Laboratory data

compound	density (measured) [g/cm³]
K2ZrF6 (298 K)	3.48
U (γ, 1078 K)	18.06
Co (printed as specific gravity)	8.71
TlVO3 (290 K)	6.09